Reported measurements

Ti | experimental | linear thermal expansion coefficient 8.1 10⁻⁶/K
Si3N4 (hexagonal) | experimental | linear thermal expansion coefficient 3 10⁻⁶/K
BeO (ceramic, sintered, bulk density 2.8 g/cm3, 298 to 573 K) | experimental | linear thermal expansion coefficient 6.8 10⁻⁶/K
Sc2(WO4)3 (ceramic, orthorhombic, average, sintered at 1000 C for 6 h, 298 to 873 K) | experimental | linear thermal expansion coefficient -5.3 10⁻⁶/K
Mg (polycrystal, 293 to 773 K) | experimental | linear thermal expansion coefficient 30 10⁻⁶/K
U (α, orthorhombic, along a, 298 to 398 K) | experimental | linear thermal expansion coefficient 22 10⁻⁶/K
SiO2 (amorphous, fused silica, 243 to 343 K) | experimental | linear thermal expansion coefficient 0.5 10⁻⁶/K
UN (cubic, 293 to 1772 K) | experimental | linear thermal expansion coefficient 9.9 10⁻⁶/K